Experimental results

Experiment gives Cu2SnTe3 (cubic, calculated from X-ray cell) a density of 6.28 g/cm³.
Experiment gives CaSO4 (Cmcm, anhydrite) a density of 2.9 g/cm³.
Experiments find that InPS4 (tetragonal) has a density of 3.16 g/cm³.
Experiment gives CaS (Fm-3m, oldhamite, calculated from X-ray cell) a density of 2.589 g/cm³.
Experiment gives Bi (298 K) a density of 9.87 g/cm³.
Experiment gives RbBa2SnS4Cl (monoclinic, calculated from X-ray cell) a density of 3.943 g/cm³.
Experiments find that In11Sn5.5S22 (experimental density) has a density of 4.98 g/cm³.
Experiment gives EuOBr a density of 6.67 g/cm³.